Values from experiment

Measurements on USi2 yield a density of 8.98 g/cm³.
By experiment, one obtains for TaBO4 (behierite) a density of 7.86 g/cm³.